Reported measurements

composition & method & density [g/cm³] \\
\hline
SiO2 (quartz, coloured by Fe or Al impurity) & experiment & 2.66 \\
ZrI4 (α, orthorhombic) & experiment & 4.85 \\